When MgAl2O4 (ceramic, sintered) is measured, the Young's modulus is 233 GPa.
Researchers measured Cu (polycrystal, commercial purity (ETP copper), 298 K) and found that its Young's modulus is 117 GPa.
Researchers measured Sc (296 K) and found that its Young's modulus is 75.5 GPa.
When W is measured, the Young's modulus is 408.2 GPa.
Researchers measured Si3N4 (amorphous, film, LPCVD, residual tensile stress 1040 MPa) and found that its Young's modulus is 195 GPa.
When Cu is measured, the Young's modulus is 128.47 GPa.
When Al2O3 (R-3c, polycrystal, α, 99.9% pure sintered fibre) is measured, the Young's modulus is 380 GPa.
Researchers measured Si3N4 (ceramic) and found that its Young's modulus is 315 GPa.
Researchers measured Al2SiO4F2 (topaz, along c) and found that its Young's modulus is 260.1 GPa.
When C (Fd-3m, film, diamond, CVD diamond) is measured, the Young's modulus is 1200 GPa.
Researchers measured Cr (polycrystal, electrolytic, 1073 K) and found that its Young's modulus is 255 GPa.
Researchers measured V (673 K) and found that its Young's modulus is 123 GPa.